Reported measurements

Task: give the experimental result for P (white, enthalpy of atomisation at 298.15 K, 298.15 K).
Answer: cohesive energy 75.18 kcal/mol

Task: give the experimental result for Pd (standard enthalpy of formation of the gas, not 0 K).
Answer: cohesive energy 93 kcal/mol